Task: give the experimental result for Co (at 1240 nm).
Answer: extinction coefficient 5.9